MnSn(OH)6 (Pn-3m, wickmanite) was studied experimentally, and its unit cell equals a = 7.87 Å.
HgAl2Se4 was studied experimentally, and its unit cell equals a = 5.7 Å.
As measured, (NH4)2SO4 (low-temperature form, ferroelectric, setting P21cn, 219.5 K) is found to have a unit cell of a = 5.96 Å, b = 10.57 Å, c = 7.83 Å.
As measured, Hf (P63/mmc, hcp (A3)) is found to have a unit cell of a = 3.21 Å, c = 5.09 Å.
As measured, Al(OH)3 (nordstrandite) is found to have a unit cell of a = 6.15 Å, b = 6.94 Å, c = 5.07 Å.
RuAl2 (C54) was studied experimentally, and its unit cell equals a = 7.99 Å, b = 4.71 Å, c = 8.76 Å.
As measured, MoC (simple hexagonal) is found to have a unit cell of a = 2.9 Å, c = 2.81 Å.
W2N (β, fcc, L'1 (interstitial A1)) was studied experimentally, and its unit cell equals a = 4.12 Å.